Mn2P2O7 (powder, monoclinic) by measurement -> monoclinic angle β 102.8 °
BaFe2TiSi2O9 (bafertisite) by measurement -> monoclinic angle β 94 °